[experimental] Y2O3 (ceramic, in air, for O, 1273 to 1773 K): diffusion prefactor D0 = 7.2 cm²/s
[experimental] Si (for He): diffusion prefactor D0 = 0.11 cm²/s
[experimental] PbS (for Cu): diffusion prefactor D0 = 0.0005 cm²/s
[experimental] Tl2Se (polycrystal, in vacuum, for Tl, 423 to 573 K): diffusion prefactor D0 = 0.0012 cm²/s
[experimental] Si (for H): diffusion prefactor D0 = 0.0094 cm²/s
[experimental] Ni54.6Al45.4 (Pm-3m, B2, for Ni, 1050 to 1500 K): diffusion prefactor D0 = 0.44 cm²/s
[experimental] Pu (for Al, 623 to 790 K): diffusion prefactor D0 = 0.000225 cm²/s
[experimental] Ge (interstitial diffusion, for Li): diffusion prefactor D0 = 0.0025 cm²/s
[experimental] Ti (polycrystal, β, first of two listed Arrhenius terms, for Sn, 1223 to 1873 K): diffusion prefactor D0 = 0.00038 cm²/s
[experimental] InSb (for Te): diffusion prefactor D0 = 1.7e-07 cm²/s
[experimental] LiAl11O17 (β-alumina, M+ self-diffusion, ideal formula, actual has excess M+, for Li, in the basal plane, 473 to 673 K): diffusion prefactor D0 = 0.00145 cm²/s
[experimental] Fe (polycrystal, α, paramagnetic, for Mn, 1073 to 1173 K): diffusion prefactor D0 = 0.35 cm²/s
[experimental] SiO2 (quartz, for Na, in the basal plane): diffusion prefactor D0 = 0.04 cm²/s
[experimental] HgTe (slow component, for Sn, 473 to 573 K): diffusion prefactor D0 = 1.72e-06 cm²/s
[experimental] KCl (Cl2 atmosphere, for OH, 670 to 788 K): diffusion prefactor D0 = 300000 cm²/s
[experimental] Mg2SiO4 (MgO buffered, for Si, along [010], 1523 to 1793 K): diffusion prefactor D0 = 0.0022 cm²/s
[experimental] Mo0.44W0.56 (polycrystal, for Mo, 2173 to 2673 K): diffusion prefactor D0 = 0.17 cm²/s
[experimental] Zn (for Ga, in the basal plane, 513 to 676 K): diffusion prefactor D0 = 0.018 cm²/s
[experimental] Au (dilute, for Ni, 975 to 1261 K): diffusion prefactor D0 = 0.034 cm²/s
[experimental] Ti (Im-3m, β, for H): diffusion prefactor D0 = 0.00195 cm²/s
[experimental] Ag (for Cr, 976 to 1231 K): diffusion prefactor D0 = 1.07 cm²/s
[experimental] Si (interstitial diffusion, for Mn, 1173 to 1473 K): diffusion prefactor D0 = 0.0007 cm²/s
[experimental] Cu (for Cu): diffusion prefactor D0 = 0.16 cm²/s
[experimental] Zr (β, chemical diffusion, 0.39 at% Sn, for Sn, 1373 to 1573 K): diffusion prefactor D0 = 0.00069 cm²/s